Values from experiment

compound	electronic permittivity (experimental)
SrO (Fm-3m, rock salt)	3.3
NaI (Fm-3m, NaCl type)	2.91
HgTe (F-43m, zincblende, 77 K)	15.2
Pb0.83Sn0.17Te (1e+20 carriers per cm³, p-type, 77 K)	35.1